Laboratory data

Task: give the experimental result for CaMg2Si4O10(OH)2 (calciotalc).
Answer: unit cell a = 5.18 Å, b = 9.25 Å

Task: give the experimental result for Ca9NiCl2(PO4)6 (H5_7 type).
Answer: unit cell a = 9.61 Å, c = 6.89 Å

Q: What unit cell has been measured for CaCu3Ti4O12 (Im-3, cubic AA'3B4O12-type perovskite)?
A: a = 7.394 Å.

Task: give the experimental result for Co2Ta (Fd-3m, C15, 298 K).
Answer: unit cell a = 6.761 Å